Values from experiment

| composition | density [g/cm³], measured |
|---|---|
| Yb3Fe5O12 (Ia-3d, garnet, theoretical density from lattice constant) | 7.1 |
| PbS (Fm-3m, galena) | 7.6 |
| TlAl(SO4)2(H2O)12 (alum, 298 K) | 2.3 |
| Ni3S4 | 4.8 |
| RbNdSiS4 (orthorhombic, calculated from X-ray cell) | 3.5 |
| Dy (P63/mmc, hcp, 298 K) | 8.6 |
| TiO2 | 4.2 |
| Cu (298 K) | 8.9 |
| C (hexagonal, 293 K) | 2.2 |
| ScBe5 | 2.4 |
| NiAs (P63/mmc, nickeline, from specific gravity) | 7.8 |
| NaBeSi3O7(OH) (Pnma, epididymite, calculated from X-ray cell) | 2.6 |
| Co(UO2)2(AsO4)2(H2O)8 (P4/nmm, meta-kirchheimerite, from X-ray cell) | 3.8 |
| InN (hexagonal, 298 K) | 6.9 |
| Pb(UO2)(V2O7) (P21/c) | 5.8 |
| Be2BO3(OH) (hambergite) | 2.3 |